Measured properties

formula, source, cohesive energy [eV per atom]
"SiO2 (α-tridymite, 0 K)", experimental, 6.3675
C (0 K), experimental, 7.4
"Cu (tabulated as surface binding energy, taken equal to cohesive energy)", experimental, 3.49
"I (standard enthalpy of atomisation from the element's standard state, not 0 K energy)", experimental, 1.107
WS2, experimental, 5.78
C (diamond), experimental, 7.3
GaP, experimental, 3.7
Am (hexagonal), experimental, 2.73